{"formula": "K2PtBr6 (298 K)", "source": "measured", "formation enthalpy [kJ/mol]": -1020}
{"formula": "YPb3", "source": "measured", "formation enthalpy [kJ/mol]": -112}
{"formula": "NaF (298 K)", "source": "measured", "formation enthalpy [kJ/mol]": -574}
{"formula": "Cu2S", "source": "measured", "formation enthalpy [kJ/mol]": -80}
{"formula": "HgO (red, hexagonal, 298 K)", "source": "measured", "formation enthalpy [kJ/mol]": -90}
{"formula": "CdCO3 (trigonal)", "source": "measured", "formation enthalpy [kJ/mol]": -754}
{"formula": "Na2O2 (298 K)", "source": "measured", "formation enthalpy [kJ/mol]": -504}
{"formula": "MnSiO3 (pyroxmangite, 298 K)", "source": "measured", "formation enthalpy [kJ/mol]": -1320}
{"formula": "AlN (hexagonal)", "source": "measured", "formation enthalpy [kJ/mol]": -335}
{"formula": "Ga2O3", "source": "measured", "formation enthalpy [kJ/mol]": -1080}
{"formula": "InBr (298 K)", "source": "measured", "formation enthalpy [kJ/mol]": -174}
{"formula": "Al2O3(H2O) (amorphous, 298.15 K)", "source": "measured", "formation enthalpy [kJ/mol]": -2010}